composition, source, elastic constant C44 [GPa]
"Cd (hexagonal, 298 K)", lab-measured, 20
"KF (Fm-3m, NaCl type, 300 K)", lab-measured, 13
"CsC8 (stage-1, from TA phonon dispersion slope, 295 K)", lab-measured, 3.1
"TeO2 (paratellurite, 293 K)", lab-measured, 27